{"formula": "YB4 (P4/mbm, UB4 type, 298 K)", "source": "experimental", "unit cell": "a = 7.111 Å"}
{"formula": "Na2SiO3 (orthorhombic)", "source": "experimental", "unit cell": "a = 6.02 Å, b = 10.43 Å, c = 4.81 Å"}